Table 7. Band gap of some solids
Material	E_g (eV)
AgPbBiSe3	0.48
AgBi2	0